Laboratory data

CaMg0.954Ti0.046Al0.091Si1.909O6 (at 589 nm, clinopyroxene, middle principal value) by measurement -> refractive index 1.683
Na2K8(SO4)5 (at 589 nm, aphthitalite, along c) by measurement -> refractive index 1.5
K2CO3 (at 589 nm, monoclinic, middle principal value) by measurement -> refractive index 1.531
WO3 (film, centre of visible spectrum) by measurement -> refractive index 1.8
Ta2O5 (film, ultra-thin film) by measurement -> refractive index 2.15
AgI by measurement -> refractive index 2.22
Tl2Co(SO4)2(H2O)6 (at 589 nm, least principal value) by measurement -> refractive index 1.6009
CaCO3 (R-3c, at 2172 nm, calcite, relative to air, along c, 291 K) by measurement -> refractive index 1.4746
Ca2Ba(SiO3)3 (at 589 nm, least principal value) by measurement -> refractive index 1.668
Si (near band gap, long-wavelength side, 300 K) by measurement -> refractive index 3.5
CaMg0.97Fe0.03(CO3)2 (R-3, at 589 nm, dolomite, along c) by measurement -> refractive index 1.505
Se (amorphous, approximately 1-5 um wavelength) by measurement -> refractive index 2.45